Laboratory data

In the laboratory, W shows a thermal conductivity of 171.5 W/(m K).

According to lab measurements, Si3N4 (ceramic, β, textured tape-cast, z direction of sheet, 5 mass% Y2O3 additive, annealed 2123 K, along z) has a thermal conductivity of 60 W/(m K).

According to lab measurements, Cu (113 K) has a thermal conductivity of 459 W/(m K).

In the laboratory, Al2O3 (sapphire, 573 K) shows a thermal conductivity of 16.3 W/(m K).

According to lab measurements, SiC (ceramic, α, sintered, 873 K) has a thermal conductivity of 49.4 W/(m K).

In the laboratory, B (highest-purity specimen, 300 K) shows a thermal conductivity of 25 W/(m K).

In the laboratory, BaZn2Sb2 (polycrystal, p-type) shows a thermal conductivity of 1.6 W/(m K).

In the laboratory, Si3N4 (P63/m, ceramic, β, dense, Y2O3 additive, gas-pressure sintered at 2273 K) shows a thermal conductivity of 110 W/(m K).